composition, source, unit cell
"RbLi0.5Fe1.5F6 (Fd-3m, RbNiCrF6 type)", lab-measured, a = 10.18 Å
MgCsPdF5 (orthorhombic), lab-measured, "a = 6.603 Å, b = 7.415 Å, c = 10.548 Å"